Task: give the experimental result for CaHPO4 (P-1, monetite).
Answer: density 2.89 g/cm³

Task: give the experimental result for Fe (approximate value, 298 K).
Answer: density 7.85 g/cm³

Q: What density has been measured for CrCl2 (powder, orthorhombic, X-ray density)?
A: 2.95 g/cm³.

Task: give the experimental result for Zn2Mn(SiO4)(OH)2 (hodgkinsonite, monoclinic).
Answer: density 4.06 g/cm³

Q: What density has been measured for H2O (Fd-3m, ice Ic, 110 K)?
A: 0.94 g/cm³.

Q: What density has been measured for Eu2Si2O7 (type A (tetragonal))?
A: 5.79 g/cm³.

Task: give the experimental result for K2Au2SnS4 (triclinic, X-ray density).
Answer: density 4.941 g/cm³

Task: give the experimental result for Fe (Fm-3m, γ, fcc (A1), 1189 K).
Answer: density 7.646 g/cm³

Q: What density has been measured for Pd (listed as specific gravity)?
A: 12 g/cm³.

Task: give the experimental result for In1.8Sb0.2Se3 (hexagonal, experimental density).
Answer: density 5.98 g/cm³

Q: What density has been measured for Li (Im-3m, bcc, 293 K)?
A: 0.535 g/cm³.

Q: What density has been measured for TeO2 (given as specific gravity)?
A: 5.89 g/cm³.

Task: give the experimental result for WSi2 (tetragonal).
Answer: density 9.8 g/cm³

Q: What density has been measured for Sb (trigonal, 298 K)?
A: 6.68 g/cm³.

Q: What density has been measured for NaAlSi2O6 (jadeite, specific gravity)?
A: 3.24 g/cm³.

Task: give the experimental result for Ni0.948W0.052 (polycrystal, 293 K).
Answer: density 9.55 g/cm³

Task: give the experimental result for Y2SiO4S (from X-ray cell).
Answer: density 4.513 g/cm³

Task: give the experimental result for FeO (wustite).
Answer: density 5.86 g/cm³

Task: give the experimental result for ZnO (P63mc, wurtzite, X-ray density, 293 K).
Answer: density 5.676 g/cm³

Q: What density has been measured for Cu (hammered, 273 K)?
A: 8.9 g/cm³.

Q: What density has been measured for Eu3Fe5O12 (Ia-3d, garnet)?
A: 6.31 g/cm³.

Q: What density has been measured for CaMg3(CO3)4 (R32, huntite, X-ray density from cell)?
A: 2.875 g/cm³.

Task: give the experimental result for MnAl2O4 (cubic, theoretical density).
Answer: density 4.12 g/cm³

Task: give the experimental result for IrBiSe (pyrite type, ordered, 298 K).
Answer: density 12.82 g/cm³

Task: give the experimental result for HfO2 (tetragonal, high-temperature form).
Answer: density 10 g/cm³

Task: give the experimental result for CoCO3 (R-3c, calcite type (cobalticalcite), 299 K).
Answer: density 4.2159 g/cm³

Q: What density has been measured for ZrO2 (P21/c, monoclinic)?
A: 5.84 g/cm³.

Q: What density has been measured for Nd4S7?
A: 5.29 g/cm³.

Q: What density has been measured for Ce (293 K)?
A: 6.757 g/cm³.

Q: What density has been measured for In2Te3 (defect zincblende, solid at the melting point, 940 K)?
A: 5.77 g/cm³.

Task: give the experimental result for W0.951Re0.049 (293 K).
Answer: density 19.2 g/cm³

Task: give the experimental result for Cu4CoGe2S7 (monoclinic, from X-ray lattice parameters).
Answer: density 4.396 g/cm³